{"formula": "CdTe (longitudinal effect)", "source": "measured", "Pockels coefficient [pm/V]": 6.8}